Values from experiment

- SiO2 (amorphous, vitreous silica, Infrasil fused quartz, for Na, 443 to 523 K): activation energy of diffusion (experimental) 28.3 kcal/mol
- Ti (polycrystal, β, low-energy term of two-exponential fit, for Ni, 1203 to 1923 K): activation energy of diffusion (experimental) 31.6 kcal/mol
- CaAl2Si7O18(H2O)6 (heulandite, molecular water in zeolite pores, for H2O): activation energy of diffusion (experimental) 11 kcal/mol
- Mg (for Ag, along c, 752 to 913 K): activation energy of diffusion (experimental) 31.8 kcal/mol
- Fe0.982V0.018 (polycrystal, for Fe, 1173 to 1773 K): activation energy of diffusion (experimental) 56.6 kcal/mol
- Nb0.6V0.4 (interdiffusion, smoothed against composition, for Nb-V, 1678 to 2023 K): activation energy of diffusion (experimental) 70 kcal/mol
- TiO1.259 (high-temperature form, defective NaCl structure, for Ti): activation energy of diffusion (experimental) 57 kcal/mol
- Fe0.794Al0.206 (polycrystal, for Fe): activation energy of diffusion (experimental) 63 kcal/mol